Measured properties

[lab-measured] Be2BO3(OH) (hambergite): density = 2.3 g/cm³
[lab-measured] Gd4O4Se3 (directly measured density): density = 7.35 g/cm³
[lab-measured] Na2S2O3 (P21/c): density = 2.345 g/cm³
[lab-measured] Nd3Ni0.5SnS7 (hexagonal, calculated from X-ray cell): density = 5.108 g/cm³
[lab-measured] NaH2AsO4(H2O)2 (orthorhombic): density = 2.309 g/cm³
[lab-measured] Sm6Ge2.5S14 (hexagonal, Dy6Ge2.5S14 type): density = 5.12 g/cm³
[lab-measured] CaSiO3 (wollastonite): density = 2.88 g/cm³
[lab-measured] MnO (293 K): density = 5.43 g/cm³